Experimental results

[measured] BiVO4 (orthorhombic): unit cell = b = 5.05 Å, c = 12.004 Å
[measured] BF3 (γ, 142 K): unit cell = a = 4.779 Å, b = 14 Å, c = 7.43 Å